Measured properties

Measurements on CsFe(SO4)2(H2O)12 (alum) yield an elastic constant C44 of 8.41 GPa.
By experiment, one obtains for KMnF3 (perovskite, 298 K) an elastic constant C44 of 25.6 GPa.
By experiment, one obtains for Ru (P63/mmc, hcp, 573 K) an elastic constant C44 of 169.1 GPa.
Measurements on LiNbO3 (trigonal, 293 K) yield an elastic constant C44 of 60.1 GPa.